| composition | temperature slope of the gap [meV/K], experimental |
|---|---|
| ZnS (F-43m, zinc blende) | -0.46 |
| InAs | -0.28 |
| Mg2Ge (Fm-3m, CaF2 type) | -0.18 |
| Ge (diamond, 290 K) | -0.45 |
| PbTe (halite) | 0.4 |
| La2CuO4 (charge-transfer gap, from shift of reflectivity peak, linear region, reflectivity peak shift, in the basal plane, 120 to 450 K) | -0.68 |
| GaTe (film, from shift of half-maximum photocurrent wavelength, photoconductivity spectral edge, 90 to 343 K) | -0.45 |
| KIO3 (linear region on the other side of the 180 C transition, intrinsic absorption edge) | -1.44 |
| Ge (diamond) | -0.39 |
| InSb (photoconduction spectral dependence, 5 to 298 K) | -0.24 |
| PbSe (from shift of photoconductivity edge, photoconductivity edge) | 0.4 |
| PbTe (approximate, common value for PbS group) | 0.4 |
| NaH3(SeO3)2 (α, optical gap, above transition at -79 C, optical absorption edge) | -0.71 |
| BiOI (90 to 600 K) | -0.81 |
| SiC | -0.3 |
| CaF2 (approximate; shift of absorption edge at constant absorption coefficient, above 83 K, vacuum UV absorption) | -2 |